Laboratory data

- Al72.5Ni13.5Co14 (decagonal quasicrystal, type I superstructure, period along tenfold axis, rounded, along c): unit cell (lab-measured) c = 8 Å
- I3Cl2AlCl4 (143 K): unit cell (lab-measured) a = 27.53 Å, b = 7.12 Å, c = 14.188 Å
- AgAlSe2 (I-42d, chalcopyrite): unit cell (lab-measured) a = 5.956 Å, c = 10.75 Å
- CaCu3Cr4O12 (Im-3, CaCu3Mn4O12 type): unit cell (lab-measured) a = 7.265 Å
- Yb3Fe5O12 (Ia-3d, garnet): unit cell (lab-measured) a = 12.302 Å
- CoP (MnP type (B31), Pbnm setting): unit cell (lab-measured) a = 5.599 Å, b = 5.076 Å, c = 3.281 Å
- WN (film, cubic, stoichiometric film grown by MOCVD): unit cell (lab-measured) a = 4.154 Å
- CoGeTe (orthorhombic): unit cell (lab-measured) a = 6.193 Å
- HgBa2Ca2Cu3O8 (oxygen content 8+δ): unit cell (lab-measured) a = 3.85 Å, c = 15.85 Å
- Pb4SeBr6 (orthorhombic, alternative axis setting with b and c interchanged): unit cell (lab-measured) a = 4.36 Å, b = 9.72 Å, c = 15.78 Å
- Pr0.75Na0.25Mn0.98Fe0.02O3 (powder, orthorhombic perovskite, 298 K): unit cell (lab-measured) a = 5.467 Å, b = 5.447 Å, c = 7.677 Å
- Al2SiO5 (sillimanite): unit cell (lab-measured) a = 7.48 Å, b = 7.67 Å, c = 5.77 Å
- Co0.815Mo0.185 (Fm-3m, A1 (fcc), solubility limit): unit cell (lab-measured) a = 3.61 Å
- SrAl2O4 (monoclinic, 300 K): unit cell (lab-measured) a = 8.447 Å, b = 8.816 Å, c = 5.163 Å
- NaPO3 (I41/a, C): unit cell (lab-measured) a = 13.177 Å, c = 5.94 Å
- Ta3Sn (Pm-3n, A15): unit cell (lab-measured) a = 5.28 Å